Reported measurements

formula & method & refractive index \\
\hline
Mg(UO2)2(AsO4)2(H2O)8 (P4/n, at 589 nm, meta-novacekite, along c) & experiment & 1.6 \\
Ca(UO2)2V12O32(H2O)16 (at 589 nm, rauvite, mean index of biaxial mineral) & experiment & 1.9 \\
Au (at 10600 nm) & experiment & 7.4 \\
(Pt(NH3)4)(Pt(NO2)4) (middle principal value) & experiment & 1.7 \\